- SrHfO3 (Pm-3m, perovskite, for Hf-O): bond length (experimental) 2.04 Å
- PbCa2Si3O9 (mean Si-O distance in the silicate tetrahedra, for Si-O): bond length (experimental) 1.641 Å
- LiCr3O8 (Cr(III), octahedral, for Cr-O): bond length (experimental) 2.05 Å
- NiAsS (P213, gersdorffite, for As-S): bond length (experimental) 2.299 Å
- Na4Ge9O20 (I41/a, shortest, octahedral Ge, for Ge-O): bond length (experimental) 1.818 Å
- N3P3Br6 (Pnma, P(1)-Br(1), for P-Br): bond length (experimental) 2.165 Å
- Ir (for Ir-Ir, 298 K): bond length (experimental) 2.71 Å
- HoB6 (Pm-3m, CaB6 type, for Ho-B): bond length (experimental) 3.01 Å
- K2Zn2V10O28(H2O)16 (Zn-hummerite, mean of 10 K-O, for K-O): bond length (experimental) 2.97 Å
- YBa2Cu3O6.66 (Pmmm, powder, orthorhombic, Ba-O4 bond, for Ba-O, 296 K): bond length (experimental) 2.754 Å
- Cr2ZnO4 (Fd-3m, spinel, for Zn-O): bond length (experimental) 1.93 Å
- Bi12GeO20 (shortest Bi-O distance, for Bi-O): bond length (experimental) 2.08 Å
- FePb4Sb6S14 (jamesonite, shortest bond, first Sb site, for Sb-S): bond length (experimental) 2.41 Å
- Ho (P63/mmc, α (hcp), mean over the 12 nearest neighbours, for Ho-Ho, 298 K): bond length (experimental) 3.53 Å
- Co2N (oP6, for Co-Co): bond length (experimental) 2.63 Å
- FeSbS (P21/c, arsenopyrite type, longest of three Fe-S bonds, for Fe-S): bond length (experimental) 2.244 Å
- Zn3(PO4)2(H2O)4 (parahopeite, mean over PO4 tetrahedra, for P-O): bond length (experimental) 1.545 Å
- AgCl (6-coordinated, for Ag-Cl): bond length (experimental) 2.77 Å
- Co2SiO4 (modified spinel (β), average over polyhedra, for Co-O, 298 K): bond length (experimental) 2.114 Å
- Ca (γ, bcc, for Ca-Ca, 770 K): bond length (experimental) 3.87 Å
- SrIrO3 (C2/c, powder, 6H, average in corner-sharing Ir1O6 octahedra, for Ir-O): bond length (experimental) 2.006 Å
- Dy (for Dy-Dy): bond length (experimental) 3.503 Å
- EuErCuSe3 (Cmcm, KZrCuS3 type, average over coordination polyhedron, for Eu-Se): bond length (experimental) 3.13 Å
- K2NiP2 (Cmcm, for Ni-P): bond length (experimental) 2.265 Å